Sb by measurement -> heat of fusion 19.79 kJ/mol
Sn by measurement -> heat of fusion 7.029 kJ/mol